Measured properties

formula, source, hole mobility [cm²/(V s)]
"CdTe (purest available material, drift, 300 K)", experimental, 100
"CsSnI3 (Pnma, 1e+17 carriers per cm³, γ (orthorhombic perovskite), p-type, approximate, 298 K)", experimental, 585